KCl0.5Br0.5 (for K-Br, 80 K) | experimental | bond length 3.21 Å